Values from experiment

compound, source, Néel temperature [K]
"DyNiGe2 (Cmcm, CeNiSi2 type)", lab-measured, 22
GdIrSi3, lab-measured, 16
"CeRh0.6Pd0.4Sn (P-62m, polycrystal, ZrNiAl type)", lab-measured, 0.7
HoCrO3, lab-measured, 141
"DyFeO3 (perovskite, Fe sublattice ordering, slightly canted)", lab-measured, 645
BiFeO3 (distorted perovskite), lab-measured, 640
"NdIrGe (Pnma, TiNiSi type)", lab-measured, 12
"Sr2CoOsO6 (double perovskite, lower of two transitions, Co moments fully order, canted, approximate)", lab-measured, 67
EuCrO3 (perovskite), lab-measured, 181
"Ba2CaOsO6 (Fm-3m, double perovskite)", lab-measured, 49
Dy (helimagnetic to paramagnetic transition), lab-measured, 178
UN0.96C0.04, lab-measured, 29
"FeP (Pnma, MnP type, double helix)", lab-measured, 125
Mn0.8Ni0.2, lab-measured, 453
"Ni(NO3)2(H2O)2 (metamagnet, zero field)", lab-measured, 4.1
"Fe2SiO4 (Pnma, fayalite (olivine), approximate value)", lab-measured, 65